[experimental] Th3Si5 (298 K): standard entropy = 231.9 J/(mol K)
[experimental] CsBrO3 (hexagonal): standard entropy = 162 J/(mol K)
[experimental] MgSO4(H2O)6 (298 K): standard entropy = 347.9 J/(mol K)
[experimental] Zn3N2 (cubic, 298 K): standard entropy = 140.2 J/(mol K)
[experimental] CdSO4 (298 K): standard entropy = 129.7 J/(mol K)
[experimental] InI (orthorhombic, 298 K): standard entropy = 123.8 J/(mol K)
[experimental] NaIO4 (298 K): standard entropy = 163 J/(mol K)
[experimental] Zr(SO4)2 (298.15 K): standard entropy = 133.05 J/(mol K)
[experimental] Ca4Al2(NO3)2(OH)12(H2O)4 (AFm, 298 K): standard entropy = 821 J/(mol K)
[experimental] VN (cubic, 298 K): standard entropy = 37.3 J/(mol K)
[experimental] ZnCl2 (298 K): standard entropy = 111 J/(mol K)
[experimental] Al2S3 (298 K): standard entropy = 123.5 J/(mol K)
[experimental] MgO (microcrystalline): standard entropy = 27.91 J/(mol K)
[experimental] MnFe2O4 (cubic, 298 K): standard entropy = 154 J/(mol K)
[experimental] CrO3 (Ama2, 298 K): standard entropy = 72 J/(mol K)
[experimental] Li2O (Fm-3m, CaF2 type, 298 K): standard entropy = 37.9 J/(mol K)
[experimental] XeF6 (solid, 298.15 K): standard entropy = 210.4 J/(mol K)
[experimental] NbBr5: standard entropy = 259 J/(mol K)
[experimental] Cu3AsSe3 (298 K): standard entropy = 296 J/(mol K)
[experimental] MnO (298 K): standard entropy = 59.5 J/(mol K)
[experimental] CrCl3 (D0_4, trigonal, 298 K): standard entropy = 122.9 J/(mol K)
[experimental] Bi (298 K): standard entropy = 56.7 J/(mol K)
[experimental] Sn2Sb6Se11 (298 K): standard entropy = 827.8 J/(mol K)
[experimental] Ga2S3 (298 K): standard entropy = 139.8 J/(mol K)
[experimental] UPb (298 K): standard entropy = 112.4 J/(mol K)
[experimental] As (298 K): standard entropy = 35.63 J/(mol K)
[experimental] Al2O3 (298 K): standard entropy = 52.99 J/(mol K)
[experimental] MgB2 (298 K): standard entropy = 33.95 J/(mol K)
[experimental] K2SO4 (298 K): standard entropy = 175.5 J/(mol K)
[experimental] CuF2: standard entropy = 77 J/(mol K)
[experimental] As2O3 (P21/c, claudetite (monoclinic), 298 K): standard entropy = 113.37 J/(mol K)
[experimental] CsCl (298 K): standard entropy = 101.2 J/(mol K)